Al2O3 (1 kg load) by measurement -> Knoop hardness 20 GPa
Al2O3 (typical value for abrasive) by measurement -> Knoop hardness 21 GPa
TiC (Fm-3m, (001) face, rocksalt, along [100], 298 K) by measurement -> Knoop hardness 20 GPa
TiO2 (P42/mnm, rutile, perpendicular to (110), 200 g load, 298 K) by measurement -> Knoop hardness 9.6 GPa
SiC by measurement -> Knoop hardness 25 GPa
Al2O3 (R-3c, corundum) by measurement -> Knoop hardness 20 GPa
ZrO2 ((010) face, monoclinic, load above 1 N, along [101]) by measurement -> Knoop hardness 9.4 GPa
InAs (F-43m, sphalerite, 25 g load) by measurement -> Knoop hardness 3.8 GPa
TiB2 (298 K) by measurement -> Knoop hardness 32 GPa
SiC (ceramic, 500 g load, mixed 4H/6H, powder with 0.22 wt% O) by measurement -> Knoop hardness 22 GPa
BN (F-43m, cubic, 100 g load, average) by measurement -> Knoop hardness 46 GPa